Reported measurements

## Ba2SnS4 (α, modified β-K2SO4 type)
Lab-measured results
unit cell: a = 8.481 Å, b = 8.526 Å, c = 12.28 Å

## ErBa2Cu3O7 (powder, orthorhombic, oxygen content not determined, O7 nominal, 298 K)
Lab-measured results
unit cell: b = 3.882 Å, c = 11.647 Å

## B (tetragonal-I (α-tetragonal))
Lab-measured results
unit cell: a = 8.75 Å, c = 5.06 Å

## Ca (P63/mmc, hcp)
Lab-measured results
unit cell: c = 6.44 Å

## FeTa3S6 (P6322, powder, ordered 2s-NbS2 superstructure)
Lab-measured results
unit cell: a = 5.739 Å, c = 12.289 Å

## HfCr2 (P63/mmc, C14)
Lab-measured results
unit cell: a = 5.067 Å, c = 8.237 Å

## LiF (Fm-3m, NaCl type)
Lab-measured results
unit cell: a = 4.017 Å

## MnHg (Pm-3m, α, CsCl type)
Lab-measured results
unit cell: a = 3.318 Å

## Li2S (Fm-3m, fluorite)
Lab-measured results
unit cell: a = 5.71 Å

## NbBr5 (orthorhombic)
Lab-measured results
unit cell: a = 6.127 Å, c = 18.55 Å

## Cs2CuCl2.8Br1.2 (orthorhombic)
Lab-measured results
unit cell: a = 9.949 Å, b = 7.7 Å, c = 12.596 Å

## Ca5(PO4)3Cl (chlorapatite)
Lab-measured results
unit cell: a = 9.6 Å, c = 6.78 Å

## Y0.33Si9.74Al2.26N14.74O1.26 (P31c, α-Si3N4 solid solution (α-sialon))
Lab-measured results
unit cell: a = 7.817 Å, c = 5.695 Å

## CdRh2O4 (Fd-3m, spinel)
Lab-measured results
unit cell: a = 8.781 Å

## La0.95Al0.05FeO3 (powder)
Lab-measured results
unit cell: a = 5.564 Å, b = 7.855 Å, c = 5.561 Å

## NaFe3Al6B3Si6O27(OH)4 (R3m, schorl (tourmaline), 298 K)
Lab-measured results
unit cell: a = 16.032 Å, c = 7.149 Å